Values from experiment

formula, source, band gap [eV]
GaN (300 K), experimental, 3.49